Values from experiment

PbO was studied experimentally, and its heat capacity equals 46 J/(mol K). As measured, Al (mean over range, 273 to 373 K) is found to have a heat capacity of 25.5 J/(mol K).